Reported measurements

- RuAsSe (P21/c, arsenopyrite type, 298 K): density (experimental) 8.1 g/cm³
- CeO2 (face-centered cubic): density (experimental) 7.1 g/cm³